Measured properties

Experiment gives VC a melting point of 2648 °C. Experiments find that CdSe has a melting point of 1248 °C.